composition	density (measured) [g/cm³]
Ag2F (P-3m1, trigonal (C6))	8.8
Ba(Fe0.5Nb0.5)O3 (perovskite-type)	6.4
(Na2O)6(P2O5)(V2O5)4(MoO3)14(H2O)48 (printed as specific gravity)	2.6
Nd (α, 298 K)	7